Values from experiment

[lab-measured] W (3000 K): thermal conductivity = 0.92 W/(cm K)
[lab-measured] Ti (100 K): thermal conductivity = 0.31 W/(cm K)
[lab-measured] Ta (purity at least 99.9%, 3000 K): thermal conductivity = 0.67 W/(cm K)
[lab-measured] ZnO (P63mc, (000-1) face, wurtzite, O face): thermal conductivity = 1.1 W/(cm K)
[lab-measured] Ca0.034Ba0.966TiO3 (sample density 5.8 g/cm3, 333.2 K): thermal conductivity = 0.037 W/(cm K)
[lab-measured] Fe (373 K): thermal conductivity = 0.72 W/(cm K)
[lab-measured] Ga0.35In0.65As (polycrystal, 300 K): thermal conductivity = 0.065 W/(cm K)
[lab-measured] AlSb (F-43m, polycrystal, zincblende, 300 K): thermal conductivity = 0.56 W/(cm K)